Values from experiment

Measurements on GaAs yield a refractive index of 3.62.

Measurements on CaMn(SiO3)2 (at 589 nm, greatest principal value) yield a refractive index of 1.738.